Experimental results

| composition | piezoelectric coefficient d33 [pC/N], experimental |
|---|---|
| Ba0.9Sr0.1TiO3 (film, direct effect, film clamped on platinized Si) | 19 |
| BaTiO3 (ceramic, tetragonal, approximate value) | 190 |
| Pb(Mg0.3333Nb0.6667)0.70Ti0.30O3 ([001]-poled, multidomain, effective 4mm symmetry, 298 K) | 1981 |
| (Bi0.5Na0.5)0.94Ba0.06TiO3 (ceramic, poled) | 117 |
| BeO (hexagonal 6mm) | 0.24 |
| LiTaO3 (trigonal (3m)) | 8 |
| CaBi2Nb2O9 (ceramic, Aurivillius bismuth-layered, spark plasma sintered, grain-oriented) | 19.5 |
| PbZr0.45Ti0.55O3 (ceramic, poled) | 140 |
| PbZr0.44Ti0.48(Ni0.33Sb0.67)0.08O3 (ceramic, poled) | 300 |
| Pb0.64Bi0.36Ti0.64Sc0.36O3 (ceramic, perovskite) | 460 |
| Na0.4418Bi0.4418Ba0.0564Sr0.06TiO3 (ceramic) | 180 |
| Pb0.99Mo0.01Zr0.62Ti0.37O3 (ceramic, sintered in oxygen, poled at 4 MV/m) | 108 |